The band gap of CdSnAs₂ is approximately 0.26 eV.

CdP₄ (Eg = 1.0 eV) is a semiconductor.